[experimental] Pt: Grüneisen parameter = 2.6
[experimental] KCl (high-temperature limit): Grüneisen parameter = 1.48